compound, source, melting point [°C]
Cd3Cu (incongruent), lab-measured, 397
MgCl2(H2O)6 (quasi-congruent), lab-measured, 114
Zn(NO3)2(H2O)4, lab-measured, 45.5
CdTe (ZnS type), lab-measured, 1091
Al(BH4)3, lab-measured, -64
"K8Th(MoO4)6 (monoclinic palmierite type, incongruent)", lab-measured, 740
Fe3O4 (magnetite), lab-measured, 1591
"SiO2 (α-cristobalite (high, cubic))", lab-measured, 1713
BaZrO3, lab-measured, 2700
HfMn2, lab-measured, 1642
TaCl5, lab-measured, 219
"NaAl11O17 (P63/mmc, β-alumina, Na2O-rich, 6.2-6.8% Na2O)", lab-measured, 2000
Sb (hexagonal), lab-measured, 630.63
"Zr (β, bcc)", lab-measured, 1855
"BaZnSnS4 (orthorhombic, congruent)", lab-measured, 836
Pb3V2O8, lab-measured, 960